Reported measurements

Experiments find that RbTiOPO4 (along b) has a static permittivity of 15.
Experiments find that YTiTaO6 (ceramic, euxenite, microwave frequency) has a static permittivity of 22.
Experiment gives KTaO3 (approximate, low-temperature limit, 0 K) a static permittivity of 4000.
Experiment gives BaTiO3 (ceramic, poled, along poling axis, constant stress, typical value, along c) a static permittivity of 1900.
Experiments find that Ba3CaTa2O9 (ceramic, at microwave frequency) has a static permittivity of 30.
Experiments find that Ba3MnTa2O9 (ceramic, microwave frequency, sintered in air) has a static permittivity of 27.
Experiments find that ZrSiO4 (zircon, in the basal plane) has a static permittivity of 13.
Experiments find that Sr0.75Ba0.25Nb2O6 (Ce-doped) has a static permittivity of 3400.
Experiment gives SrSO4 (at 400 MHz) a static permittivity of 11.
Experiments find that AgBr (Fm-3m, rock-salt, at 1 MHz) has a static permittivity of 13.
Experiment gives LiTaO3 (constant stress, in the basal plane, 298 K) a static permittivity of 51.